Experiments find that Na4Cr(CN)6(H2O)10 (173 K) has a monoclinic angle β of 98 °.

Experiments find that Pb2FeV3O11 (powder) has a monoclinic angle β of 82 °.

Experiment gives CsCrCl3 (γ, monoclinic, 60 K) a monoclinic angle β of 91 °.

Experiment gives Yb2WO6 a monoclinic angle β of 104 °.

Experiments find that Rb4Ge4Se10 has a monoclinic angle β of 106 °.

Experiment gives LiAlSi2O6(H2O) (bikitaite) a monoclinic angle β of 114 °.

Experiment gives Cu4Bi7S12 (cuprobismutite) a monoclinic angle β of 101 °.

Experiments find that KPb2Cl5 (challacolloite) has a monoclinic angle β of 90 °.

Experiment gives Pt2Te3 (Pt2Te3 type, monoclinic) a monoclinic angle β of 98 °.

Experiments find that Ca6Fe9O6(PO4)9(H2O)9 (mitridatite) has a monoclinic angle β of 96 °.

Experiments find that Pb5S2I6 (monoclinic) has a monoclinic angle β of 98 °.

Experiments find that Co2Al9 (monoclinic) has a monoclinic angle β of 95 °.

Experiment gives Pb12.65Sb11.35S28.35Cl2.65 a monoclinic angle β of 96 °.

Experiments find that Ca0.96Ti0.86Al0.06Fe0.04SiO5 (titanite, natural, moderately radiation-damaged, 298 K) has a monoclinic angle β of 114 °.

Experiments find that RbBiGeS4 (monoclinic, 153 K) has a monoclinic angle β of 109 °.

Experiments find that Al5Fe (monoclinic AlxFe, metastable phase, x = 5 to 5.5) has a monoclinic angle β of 94 °.

Experiment gives Pr3Cl(SiS4)2 (monoclinic) a monoclinic angle β of 97 °.

Experiment gives CdNa4(P3O9)2 a monoclinic angle β of 94 °.

Experiments find that WO2Cl2 has a monoclinic angle β of 105 °.

Experiment gives Cu2Mg2(PO4)2(OH)2(H2O)5 (nissonite) a monoclinic angle β of 99 °.

Experiments find that Hg2(NO2)2 has a monoclinic angle β of 109 °.

Experiments find that SrCrO4 (monoclinic) has a monoclinic angle β of 103 °.

Experiments find that NaHS3O10 (monoclinic) has a monoclinic angle β of 95 °.

Experiment gives NdP5O14 (monoclinic I) a monoclinic angle β of 90 °.

Experiments find that CaMn(SiO3)2 (johannsenite, diopside type, monoclinic) has a monoclinic angle β of 105 °.

Experiment gives Al9Fe2 (Al9Co2 type, metastable phase) a monoclinic angle β of 93 °.

Experiment gives OsAsS (arsenopyrite type, 298 K) a monoclinic angle β of 112 °.

Experiment gives Ca2(SO4)2(H2O) (bassanite) a monoclinic angle β of 91 °.

Experiments find that AgAlGe4S10 has a monoclinic angle β of 120 °.

Experiment gives CuO (ceramic, tenorite, 298 K) a monoclinic angle β of 100 °.

Experiments find that Al13Co4 (monoclinic τ2-Al13Co4 (Pm)) has a monoclinic angle β of 108 °.

Experiment gives In4.64Ho3.36S12 (In5Tb3S12 type) a monoclinic angle β of 96 °.